| compound | density [g/cm³], measured |
|---|---|
| RbEuGeS4 (monoclinic) | 3.943 |
| SrBe13 | 2.378 |
| (NH4)3Tc2Cl8(H2O)2 (directly measured density) | 2.4 |
| Cu3SbSe4 (F-43m, disordered zincblende, high-temperature phase) | 5.94 |
| Ga(OH)3 (Im-3, söhngeite, X-ray density) | 3.847 |
| Al2O3 (Fd-3m, γ) | 3.6 |
| BaCeO3 (perovskite type) | 6.355 |
| K2Mn(IO3)6 (powder, 294 K) | 4.67 |
| Bi (α (rhombohedral), 293 K) | 9.8 |
| Sn (gray tin) | 5.77 |
| Ca3(PO4)2 (ceramic, described as dense) | 3.14 |
| TiBe2 (powder) | 3.21 |
| Co0.15Fe2.85O4 (powder) | 5 |
| Mg (P63/mmc, hcp, approximate, solid at melting point, 923 K) | 1.65 |
| Tc (P63/mmc, hcp, 293 K) | 11.46 |
| NiAs (niccolite, given as specific gravity) | 7.78 |
| NiAsS (P213, gersdorffite) | 5.98 |
| Si3N4 (amorphous, film, CVD from SiH4+NH3 at 1100 C) | 2.92 |
| NaAlSi2O6 (C2/c, pyroxene (jadeite)) | 3.32 |
| Yb (high-temperature form) | 6.54 |
| NaAlH4 (powder, over 98% pure) | 1.27 |
| PbS (Fm-3m, galena) | 7.4 |
| NiSe1.25 (monoclinic, distorted NiAs type, 293 K) | 7.027 |
| P2S5 (given as relative density) | 2.03 |
| TlNiS2 (powder, hexagonal) | 6.896 |
| Mo (wire, given as specific gravity) | 10.2 |
| PbFe(AsO4)(OH) (gabrielsonite, calculated from X-ray cell) | 6.69 |
| Yb2S3 | 6.04 |
| Al0.38Dy3(Si0.85Al0.15)S7 (hexagonal) | 5.298 |
| (NH4)2.58Al21.81O34 (β-Al2O3) | 3.154 |
| HgSe (F-43m, zincblende, calculated from unit cell) | 8.24 |
| NaAlSi2O6(H2O) (analcite, natural sample) | 2.26 |